Experimental results

[lab-measured] Al2O3 (ceramic, sintered, density 3.8 g/cm3): Young's modulus = 350 GPa